Experimental results

- Cr2Ta (approximate): melting point (lab-measured) 1980 °C
- Au (ccp): melting point (lab-measured) 1064 °C
- B5H11 (P21/c): melting point (lab-measured) -123.3 °C
- Hg(NH3)2Br2: melting point (lab-measured) 180 °C
- BeAl2O4: melting point (lab-measured) 1910 °C
- F2 (solid): melting point (lab-measured) -218.6 °C
- Co4S3 (incongruent): melting point (lab-measured) 930 °C
- Ag0.95Pd0.05 (solidus): melting point (lab-measured) 965 °C
- KCaCl3: melting point (lab-measured) 754 °C
- WC: melting point (lab-measured) 2775 °C
- VC (cubic, listed as melting or decomposition): melting point (lab-measured) 2730 °C
- Cu (99.95% pure): melting point (lab-measured) 1085 °C
- Cu (half-hard temper): melting point (lab-measured) 1082 °C
- K3Cr2Cl9: melting point (lab-measured) 813 °C
- TbB12 (cubic): melting point (lab-measured) 2200 °C
- NH4Cr(SO4)2(H2O)12 (cubic alum, incongruent, melts in its water of crystallization): melting point (lab-measured) 94 °C